Measured properties

| compound | Young's modulus [GPa], lab-measured |
|---|---|
| SiO2 (quartz) | 90 |
| Ni (from measured elastic compliance S11, along [100], 298 K) | 125 |
| H2O (ice) | 9.6 |
| BeO (hexagonal) | 300 |
| Al18B4O33 (whisker) | 400 |
| NaCl (polycrystal, 298 K) | 38 |
| Au (interconnect wire) | 73 |
| BeO (ceramic, sintered, 3-7% porosity) | 310 |
| SiC (ceramic, no porosity) | 420 |
| Cu (Fm-3m, fcc, along [110]) | 131 |
| Fe (along [100]) | 135 |
| Ni (polycrystal, magnetically saturated, quasi-isotropic, 313 K) | 231 |